{"formula": "NaBi (incongruent, peritectic decomposition)", "source": "lab-measured", "melting point [K]": 719}
{"formula": "B6H10", "source": "lab-measured", "melting point [K]": 210.8}
{"formula": "GaCl2 (orthorhombic)", "source": "lab-measured", "melting point [K]": 437}
{"formula": "Si (Fd-3m, diamond)", "source": "lab-measured", "melting point [K]": 1695}